Reported measurements

Yb (polycrystal, as cast, 298 K) by measurement -> Vickers hardness 21 kgf/mm²
MnTe ((0001) face) by measurement -> Vickers hardness 107 kgf/mm²
Ag (film, electrodeposited, hot hardness, 523 K) by measurement -> Vickers hardness 25 kgf/mm²
Pd (Fm-3m, fcc, 99.99% pure, vacuum annealed 3 h at 1570 K, 673 K) by measurement -> Vickers hardness 46 kgf/mm²
Cr (polycrystal, arc-cast, hot worked, recrystallized above 900 C, 99.95% pure) by measurement -> Vickers hardness 130 kgf/mm²
SiC (ceramic, sintered, density 3.1 g/cm3) by measurement -> Vickers hardness 2200 kgf/mm²
Al2O3 (ceramic, cold-pressed and sintered, density 3.91 g/cm3) by measurement -> Vickers hardness 2400 kgf/mm²
Al2O3 (R-3c, ceramic, corundum, sintered, approximate value) by measurement -> Vickers hardness 2800 kgf/mm²
C (Fd-3m, film, diamond) by measurement -> Vickers hardness 9500 kgf/mm²
TaB2 (VHN50) by measurement -> Vickers hardness 2500 kgf/mm²
FeO(OH) (lepidocrocite, 100 g load) by measurement -> Vickers hardness 402 kgf/mm²
MoB2 (HV 0.05 (50 gf load)) by measurement -> Vickers hardness 2350 kgf/mm²
Ti (polycrystal, recrystallised, HV 10) by measurement -> Vickers hardness 115 kgf/mm²
C (amorphous, film, a-C, dc magnetron sputtered at 500 W) by measurement -> Vickers hardness 740 kgf/mm²
(NiO)0.176(ZnO)0.323(Fe2O3)0.501 (ceramic, high-density sintered) by measurement -> Vickers hardness 600 kgf/mm²
Fe80B20 (amorphous, 298 K) by measurement -> Vickers hardness 1080 kgf/mm²
ZnO (zincite, natural mineral, mean, perpendicular to cleavage) by measurement -> Vickers hardness 154 kgf/mm²
Mo0.98Re0.02 (300 K) by measurement -> Vickers hardness 150 kgf/mm²
Pb5Sb4S11 (boulangerite) by measurement -> Vickers hardness 166 kgf/mm²
Zr (polycrystal, high-voltage e-beam melted ingot; 695 ppm O, 7.7 ppm H) by measurement -> Vickers hardness 154 kgf/mm²
Ta (Im-3m, bcc, 300 g load) by measurement -> Vickers hardness 119 kgf/mm²
Fe0.717Al0.283 (approximate, 298 K) by measurement -> Vickers hardness 250 kgf/mm²
V2O3 (R-3c, karelianite) by measurement -> Vickers hardness 1790 kgf/mm²
Ba8Ni3Si43 (Pm-3n, clathrate-I) by measurement -> Vickers hardness 720 kgf/mm²
PdNiAs (majakite, 50 g load) by measurement -> Vickers hardness 520 kgf/mm²
Mg2Ca (423 K) by measurement -> Vickers hardness 127 kgf/mm²
Pd2As (P2/m, palladoarsenide, 100 g load) by measurement -> Vickers hardness 390 kgf/mm²
ZrO2 (polycrystal, arc-melted, 50 g load) by measurement -> Vickers hardness 701 kgf/mm²
SiO2 (quartz, 50 g load, along c) by measurement -> Vickers hardness 1260 kgf/mm²
Mo0.407Ta0.593 (300 K) by measurement -> Vickers hardness 418 kgf/mm²
ZrN by measurement -> Vickers hardness 1150 kgf/mm²
C (Fd-3m, polycrystal, diamond) by measurement -> Vickers hardness 9000 kgf/mm²